Experimental results

- CaB6O9(OH)2(H2O)3 (P21/c, nobleite, calculated from X-ray cell): density (experimental) 2.1 g/cm³
- ZnSb (orthorhombic, 298 K): density (experimental) 6.3 g/cm³
- PbO (specific gravity): density (experimental) 9.4 g/cm³
- In (near STP): density (experimental) 7.3 g/cm³
- H3BO3: density (experimental) 1.5 g/cm³
- Na8(Al6Si6O24)(HS)2 (sapozhnikovite, directly measured): density (experimental) 2.2 g/cm³
- Ni3CO3(OH)4(H2O)4 (zaratite): density (experimental) 2.6 g/cm³
- (NH4)2SiF6 (Fm-3m, cryptohalite, natural material, slightly impure): density (experimental) 2 g/cm³
- Nb (rounded value, 298 K): density (experimental) 8.5 g/cm³
- YBa2Cu4O8 (Cmmm): density (experimental) 6.1 g/cm³
- ZnTe (F-43m, sphalerite, 300 K): density (experimental) 5.6 g/cm³
- MgCO3(H2O)3 (P21/c, nesquehonite, calculated from X-ray cell): density (experimental) 1.9 g/cm³